Laboratory data

According to lab measurements, Bi0.5Pb0.5Sm0.025Fe0.475Ti0.5O3 (ceramic, tetragonal perovskite, at 10 kHz, 298 K) has a static permittivity of 438.

In the laboratory, Mg2SiO4 (Pnma, ceramic, olivine, microwave frequency) shows a static permittivity of 6.8.

In the laboratory, SiO2 (amorphous, fused silica, at 1 MHz) shows a static permittivity of 3.8.

According to lab measurements, PbTiO3 (film, epitaxial, sputtered, on Pt on MgO, along c) has a static permittivity of 97.

According to lab measurements, RbF has a static permittivity of 6.5.

According to lab measurements, Bi4Ti3O12 (film, single-crystal sputtered film on Pt (001)) has a static permittivity of 120.

According to lab measurements, BaNdSmTi5O14 (ceramic, at microwave frequency) has a static permittivity of 71.

According to lab measurements, BaTiO3 (tetragonal, [111]-poled multidomain, 40 um domains, constant stress, along [111], 298 K) has a static permittivity of 2180.

According to lab measurements, MnWO4 (epsilon22 component, at 5-500 kHz, 298 K) has a static permittivity of 14.

In the laboratory, SrTiO3 (Pm-3m, ceramic, cubic perovskite, 298 K) shows a static permittivity of 230.

In the laboratory, Ba4(Nd0.7Bi0.3)9.33Ti18O54 (ceramic, at microwave (GHz) frequency) shows a static permittivity of 114.

According to lab measurements, Si3N4 (amorphous, 298 K) has a static permittivity of 7.2.

In the laboratory, Si3N4 (α, CVD, at 35 GHz, density 3.15 g/cm3) shows a static permittivity of 7.7.

According to lab measurements, BiFeO3 (R3c) has a static permittivity of 30.

In the laboratory, Si3N4 (amorphous, film, sputtered) shows a static permittivity of 6.2.

In the laboratory, Pr2O3 (film) shows a static permittivity of 13.